Reported measurements

- Ga0.943Ge0.057N0.988 (film, wurtzite, polycrystalline, sputtered at 100 C, EDS composition): unit cell (measured) a = 3.21 Å, c = 5.21 Å
- NH4HS (tetragonal): unit cell (measured) a = 6.01 Å, c = 4.01 Å
- SiO2 (fibrous orthorhombic silica, Icma setting): unit cell (measured) a = 4.7 Å, b = 5.1 Å, c = 8.3 Å
- Zn4Be3(SiO4)3S (genthelvite): unit cell (measured) a = 8.109 Å
- GaN (bulk value): unit cell (measured) a = 3.188 Å
- KAlSi3O8 (orthoclase): unit cell (measured) a = 8.625 Å, b = 12.996 Å, c = 7.193 Å
- Li4B2O5 (α, 153 K): unit cell (measured) a = 10.15 Å, b = 4.737 Å, c = 17.588 Å
- Pb2O3 (monoclinic): unit cell (measured) a = 7.814 Å, b = 5.627 Å, c = 8.465 Å
- Al2S3 (γ, ordered-vacancy wurtzite type, trigonal): unit cell (measured) a = 6.47 Å, c = 17.26 Å
- Ag3AuSe2 (β (fischesserite, cI48), natural mineral): unit cell (measured) a = 9.967 Å
- MoN0.65 (film, cubic, oriented on MgO, grown at 40 mTorr): unit cell (measured) a = 4.24 Å
- Na6(SO4)2ClF (H5_8 type): unit cell (measured) a = 10.1 Å